As measured, Ni (for Ni) is found to have an activation energy of diffusion of 276 kJ/mol.
As measured, Li (for Sn, 380 to 447 K) is found to have an activation energy of diffusion of 66.3 kJ/mol.
Fe (austenite (γ, fcc), for Fe) was studied experimentally, and its activation energy of diffusion equals 286 kJ/mol.
CoSi (P213, B20, from growth of polycrystalline reaction layer, for Si) was studied experimentally, and its activation energy of diffusion equals 192 kJ/mol.
As measured, Ni (for Fe) is found to have an activation energy of diffusion of 255 kJ/mol.
Fe (Fm-3m, γ (fcc), for O) was studied experimentally, and its activation energy of diffusion equals 169 kJ/mol.
As measured, Nb0.075Zr0.85Mo0.075 (polycrystal, for Nb, 1473 to 1773 K) is found to have an activation energy of diffusion of 251.2 kJ/mol.
As measured, KMg3AlSi3O10(OH)2 (phlogopite, natural mica, 4% annite, for Ar) is found to have an activation energy of diffusion of 242 kJ/mol.
ZrSiO4 (I41/amd, zircon, 3He, implanted, for He, in the basal plane) was studied experimentally, and its activation energy of diffusion equals 146 kJ/mol.
As measured, CrFeCoNi (fcc, tracer diffusion, for Ni) is found to have an activation energy of diffusion of 253 kJ/mol.
As measured, Gd (Im-3m, β, for Gd, 1549 to 1581 K) is found to have an activation energy of diffusion of 136.9 kJ/mol.
W (for Si, 1773 to 2273 K) was studied experimentally, and its activation energy of diffusion equals 322 kJ/mol.
As measured, Fe (α, bcc, for Fe) is found to have an activation energy of diffusion of 239.3 kJ/mol.
As measured, Pt (fcc, second term of two-exponential fit, for Pt) is found to have an activation energy of diffusion of 365 kJ/mol.
Al2O3 (crushed single crystal, high-temperature intrinsic regime, for O) was studied experimentally, and its activation energy of diffusion equals 636 kJ/mol.
Fe0.45Mn0.55 (γ, chemical interdiffusion coefficient, for Mn, 1283 to 1523 K) was studied experimentally, and its activation energy of diffusion equals 289.3 kJ/mol.
Al2O3 (α, intrinsic, for O, 1873 to 2073 K) was studied experimentally, and its activation energy of diffusion equals 635.4 kJ/mol.
As measured, Zr0.9363Fe0.0637 (polycrystal, for Zr, 1276 to 1513 K) is found to have an activation energy of diffusion of 155.45 kJ/mol.
Fe (γ, for S, 1223 to 1625 K) was studied experimentally, and its activation energy of diffusion equals 236 kJ/mol.
As measured, Al2O3 (nominally pure, for Al) is found to have an activation energy of diffusion of 477 kJ/mol.
As measured, Fe (Fm-3m, fcc (austenite), for C, 1273 K) is found to have an activation energy of diffusion of 131 kJ/mol.
Pb (for Au, 334 to 563 K) was studied experimentally, and its activation energy of diffusion equals 38.6 kJ/mol.
Al0.97Ag0.03 (chemical interdiffusion coefficient, for Ag, 773 to 868 K) was studied experimentally, and its activation energy of diffusion equals 136.1 kJ/mol.
Fe (Im-3m, α (bcc), for Fe) was studied experimentally, and its activation energy of diffusion equals 251 kJ/mol.